compound	defect level below the conduction band (experimental) [eV]
Si (Er-related deep trap, Er-implanted and annealed, for Er)	0.26